Values from experiment

[measured] Bi2S3 (polycrystal, 4.5e+17 carriers per cm³, n-type, textured, perpendicular to pressing direction, 298 K): Seebeck coefficient = -340.33 μV/K